Experiments find that CuFe(SO4)2(OH)(H2O)4 (P21/m, guildite, measured specific gravity) has a density of 2.695 g/cm³.
Experiments find that Ca3Al2Si3O12 (grossularite) has a density of 3.594 g/cm³.
Experiment gives Ca2Al2SiO7 (P-421m, gehlenite) a density of 3.006 g/cm³.
Experiments find that ZrO2 (P21/c, monoclinic) has a density of 5.65 g/cm³.
Experiments find that CuF2(H2O)2 has a density of 2.9 g/cm³.
Experiment gives Ag4Pb4Sb12S24 (andorite IV (quatrandorite), monoclinic, calculated from X-ray cell) a density of 5.403 g/cm³.
Experiments find that YI3 (R-3, trigonal) has a density of 4.62 g/cm³.
Experiment gives SiC (fibre) a density of 3.18 g/cm³.
Experiments find that HgTe has a density of 8.12 g/cm³.
Experiment gives Ce2(SO4)3(H2O)8 (orthorhombic) a density of 2.87 g/cm³.
Experiments find that Al2Si2O5(OH)4 (halloysite) has a density of 2.62 g/cm³.
Experiment gives Th (β, bcc, high-temperature phase) a density of 11.1 g/cm³.
Experiments find that Cu2GeSe3 (cubic) has a density of 5.65 g/cm³.
Experiments find that V2C (hexagonal close-packed) has a density of 5.665 g/cm³.
Experiment gives WI2 (298 K) a density of 6.79 g/cm³.
Experiments find that Ca(BO2)2 (Pbcn, X-ray density) has a density of 2.715 g/cm³.